As measured, K0.475Na0.475Li0.05Nb0.95Ta0.05O3 (ceramic, 298 K) is found to have a static permittivity of 570.
Li1.15Nb0.85Ti0.15O3 (ceramic, at 5.3 GHz) was studied experimentally, and its static permittivity equals 76.